Mo6Se8 is a metal, with no band gap. With a band gap of 0.22 eV, Cu2CeSe3 is a narrow-gap material.